Reported measurements

- K2CrCl4: magnetic order (experimental) ferromagnetic
- La0.5Ca0.5MnO3 (distorted perovskite): magnetic order (experimental) antiferromagnetic
- Sr2FeO4 (I4/mmm, K2NiF4 type): magnetic order (experimental) antiferromagnetic
- La0.7Sr0.3MnO3 (bulk, metallic): magnetic order (experimental) ferromagnetic
- Pr0.6Ca0.4Mn0.96Cr0.04O3: magnetic order (experimental) ferromagnetic
- Ce (dhcp): magnetic order (experimental) antiferromagnetic
- Ce3Pd20Ge6: magnetic order (experimental) antiferromagnetic
- TmNi2B2C (I4/mmm): magnetic order (experimental) antiferromagnetic
- PbFe0.66W0.33O3 (perovskite): magnetic order (experimental) antiferromagnetic
- Cu(NH4)2Cl4(H2O)2: magnetic order (experimental) ferromagnetic
- Sc0.76In0.24 (ordered alloy near Sc3In; only 23.8-24.2 at.% In): magnetic order (experimental) ferromagnetic
- Yb2V2O7 (Fd-3m, pyrochlore): magnetic order (experimental) ferrimagnetic
- Eu (bcc, spiral spin structure): magnetic order (experimental) antiferromagnetic
- Ca2FeMnO5 (brownmillerite, Gy-type): magnetic order (experimental) antiferromagnetic
- CrK(SO4)2(H2O)12 (Pa-3): magnetic order (experimental) antiferromagnetic
- Fe3GeTe2 (itinerant): magnetic order (experimental) ferromagnetic
- Ni4N (Pm-3m, perovskite-type (Fe4N type)): magnetic order (experimental) ferromagnetic
- NpPd3 (cubic): magnetic order (experimental) antiferromagnetic
- Ba2MgReO6 (double perovskite): magnetic order (experimental) ferromagnetic
- La2CuO4 (orthorhombically distorted K2NiF4 type): magnetic order (experimental) antiferromagnetic
- NdRh2Si2: magnetic order (experimental) antiferromagnetic
- EuSe (Fm-3m, NaCl structure, metamagnetic, spin arrangement field-sensitive): magnetic order (experimental) antiferromagnetic
- DyAsO4 (ferromagnetic sheets in ac-plane): magnetic order (experimental) antiferromagnetic
- SrMnO3 (4H): magnetic order (experimental) antiferromagnetic
- La1.9808Sr0.0192CuO4 (orthorhombic, coexists with static spin-density-wave order below 30 K): magnetic order (experimental) antiferromagnetic
- MgCr2O4 (normal spinel): magnetic order (experimental) antiferromagnetic
- DyBa2Cu3O7 (oxygen content 7-x, x not stated; rare-earth moments): magnetic order (experimental) antiferromagnetic
- NiCl2 (R-3m, trigonal): magnetic order (experimental) antiferromagnetic
- Y2AlCrO6 (double perovskite): magnetic order (experimental) antiferromagnetic
- EuNiGe3 (I4mm, polycrystal, BaNiSn3 type): magnetic order (experimental) antiferromagnetic
- Fe2O3 (hematite, canted): magnetic order (experimental) antiferromagnetic
- CeMgZn2 (Fm-3m, polycrystal, Heusler-type cubic): magnetic order (experimental) antiferromagnetic